Measured properties

In the laboratory, Na3Bi (P63/mmc, Na3As type) shows a unit cell of a = 5.448 Å, c = 9.655 Å.